[lab-measured] Si (singly negative vacancy component, for Si): activation energy of diffusion = 4.5 eV
[lab-measured] Cu (for Cu): activation energy of diffusion = 2 eV